Values from experiment

By experiment, one obtains for Ni (bulk, approximate value) a saturation moment per atom of 0.6 μB.
By experiment, one obtains for Ni0.889Sn0.111 (quenched alloy, extrapolated to 0 K, 0 K) a saturation moment per atom of 0.22 μB.
Measurements on Fe (bulk) yield a saturation moment per atom of 2.22 μB.
By experiment, one obtains for Ni0.9Zn0.1Fe2O4 (spinel) a saturation moment per atom of 0.414 μB.
Measurements on Ni (from saturation magnetisation at 0 K, 0 K) yield a saturation moment per atom of 0.603 μB.
By experiment, one obtains for Fe (film, bct, 0.8 nm film on MgO(001), Au capped, 298 K) a saturation moment per atom of 2 μB.
By experiment, one obtains for Fe80P13C7 (amorphous) a saturation moment per atom of 1.68 μB.
Measurements on Ni0.9789W0.0211 (extrapolated to 0 K, 0 K) yield a saturation moment per atom of 0.49 μB.
Measurements on TbCoAl (P63/mmc, MgZn2 type) yield a saturation moment per atom of 2.14 μB.
Measurements on Tm (P63/mmc, hcp, net moment of ferrimagnetic antiphase structure, along c, 4.2 K) yield a saturation moment per atom of 1 μB.
By experiment, one obtains for Ni2MnSn (L21, spontaneous magnetisation at 4.2 or 5 K) a saturation moment per atom of 1.05 μB.
By experiment, one obtains for NdFeNi4 a saturation moment per atom of 0.895 μB.
By experiment, one obtains for Fe3O4 (Fd-3m, magnetite, rounded, from saturation magnetisation) a saturation moment per atom of 0.57 μB.
Measurements on Fe2.75Cr0.25Al0.5Si0.5 (spontaneous magnetisation, 10 K) yield a saturation moment per atom of 1.05 μB.
Measurements on Ca3Fe2(Fe1.5V1.5)O12 (Ia-3d, ceramic, garnet, extrapolated to 0 K, 0 K) yield a saturation moment per atom of 0.115 μB.
By experiment, one obtains for Rh2MnSn (Fm-3m, Heusler, 5 K) a saturation moment per atom of 0.775 μB.
Measurements on Dy2Fe17C2.5 (P63/mmc, Th2Ni17 type, C content approximate, 4.2 K) yield a saturation moment per atom of 0.795 μB.
By experiment, one obtains for La0.8Sr0.2CoO3 (polycrystal, approximate, at high field up to 7 T, 2 K) a saturation moment per atom of 0.26 μB.
By experiment, one obtains for Mg0.71Fe2.21O4 (spinel, ionic distribution with higher magnetisation, 0 K) a saturation moment per atom of 0.363 μB.
By experiment, one obtains for NiFe2O4 (saturation moment at 0 K, 0 K) a saturation moment per atom of 0.329 μB.
Measurements on Ni (extrapolated to 0 K) yield a saturation moment per atom of 0.604 μB.
By experiment, one obtains for NpB2 (P6/mmm, AlB2 type, approximate) a saturation moment per atom of 0.1 μB.
By experiment, one obtains for BaFe11.4Ti0.6O19 (polycrystal, magnetoplumbite, oriented polycrystal, along orientation direction, 0 K) a saturation moment per atom of 0.531 μB.
By experiment, one obtains for Na2Fe2F7 (weberite-derived) a saturation moment per atom of 0.0682 μB.
By experiment, one obtains for Co2HfGa (at 4.2 or 5 K) a saturation moment per atom of 0.135 μB.
By experiment, one obtains for MnFe2O4 (Fd-3m, polycrystal, spinel, quenched from 1150 C, 4.2 K) a saturation moment per atom of 0.641 μB.
By experiment, one obtains for DyFe10Si2 (I4/mmm, ThMn12 type, 4.2 K) a saturation moment per atom of 0.723 μB.
By experiment, one obtains for Co0.2Zn0.8Fe2O4 (extrapolated to 0 K and infinite field, 0 K) a saturation moment per atom of 0.58 μB.
Measurements on Mn11Ge8 (Mn11Cr8 type, ferromagnetic state above 150 K) yield a saturation moment per atom of 0.029 μB.
Measurements on Fe (bcc) yield a saturation moment per atom of 2.219 μB.
By experiment, one obtains for Ni0.9443Zn0.0557 (extrapolated to 0 K, 0 K) a saturation moment per atom of 0.48 μB.
By experiment, one obtains for YbFeNi4 (cubic) a saturation moment per atom of 0.0317 μB.